Values from experiment

- Nd3AlN (cubic, nitrogen-deficient): unit cell (measured) a = 4.94 Å
- Br (iodine structure): unit cell (measured) a = 6.67 Å, b = 4.48 Å, c = 8.72 Å
- MgI2 (P-3m1, CdI2 type): unit cell (measured) a = 4.15 Å
- NH4NO3 (V): unit cell (measured) a = 7.88 Å
- CuGaSnSe4 (tetragonal, small cell with c near a): unit cell (measured) a = 5.62 Å, c = 5.5 Å
- BeS (ZnS type): unit cell (measured) a = 4.87 Å
- Zr0.17Rh0.83 (Pm-3m, Cu3Au type, quenched from 1600 C): unit cell (measured) a = 3.89 Å
- Mn (cubic): unit cell (measured) a = 6.32 Å
- Al(OH)3 (bayerite): unit cell (measured) a = 4.72 Å, b = 8.68 Å, c = 5.06 Å
- NiTe2 (P-3m1, CdI2 type): unit cell (measured) c = 5.26 Å
- MnO(OH) (groutite, Pbnm setting): unit cell (measured) a = 4.56 Å, b = 10.7 Å, c = 2.87 Å
- Mo3Os (Pm-3n, A15): unit cell (measured) a = 4.97 Å